Take the band gap of Na2In2GeSe6 to be approximately 2.47 eV.

The band gap of La3InO is 0 eV, as it is metallic.